Measured properties

Experiment gives La0.5Ca0.5MnO3 (approximate, on cooling from paramagnetic to mainly ferromagnetic phase) a Curie temperature of 220 K.